Laboratory data

[lab-measured] W (polycrystal, chemical vapour deposited, up to 99.79% dense): Vickers hardness = 419 kgf/mm²
[lab-measured] Ag (Fm-3m, fcc, high purity, hydrogen annealed at 650 C): Vickers hardness = 25 kgf/mm²
[lab-measured] ZrC (Fm-3m, B1 (NaCl)): Vickers hardness = 2900 kgf/mm²
[lab-measured] InAs (approximate, weakly orientation dependent, 298 K): Vickers hardness = 350 kgf/mm²